Reported measurements

| compound | unit cell, measured |
|---|---|
| CePO4 (monazite, natural mineral) | a = 6.79 Å, b = 7.04 Å, c = 6.47 Å |
| PbTe (powder, smoothed fit to measured a(T), 150 K) | a = 6.443 Å |
| LaBe13 | a = 10.44 Å |
| Sr2Cu(BO3)2 (α) | a = 5.707 Å, b = 8.796 Å, c = 6.027 Å |
| AgInSe2 (R-3m, α-NaFeO2 type, high-pressure phase, metastable at 1 bar, 300 K) | a = 3.947 Å, c = 19.884 Å |
| LiMn2O4 (Fd-3m, spinel, 298 K) | a = 8.225 Å |
| Pb3Al10SiO20 | a = 14.34 Å, b = 11.39 Å, c = 4.96 Å |
| CsBi3S5 (Pmnb setting) | a = 4.064 Å, b = 12.098 Å, c = 21.098 Å |